| formula | diffusion prefactor D0 [cm²/s], measured |
|---|---|
| Au (for Cu) | 0.11 |
| TlAl11O17 (P63/mmc, β-alumina, for Tl, in the basal plane, 473 to 673 K) | 6.5e-05 |
| Fe (bcc, interstitial, for C) | 0.008 |
| SiO2 (amorphous, film, ion implanted, O2/H2O ambient, diffusion toward surface, for Sb) | 1.2e-07 |
| Ag (for Ag) | 0.24 |
| CaS (ceramic, sulfur vapour pressure 80-100 kPa, for S) | 0.0148 |
| Mg1.88Fe0.12SiO4 (olivine, chemical diffusion, for Ni, along c, 1422 to 1507 K) | 1.1e-05 |
| Al2O3 (polycrystal, self-diffusion, for O, 1673 to 2073 K) | 2 |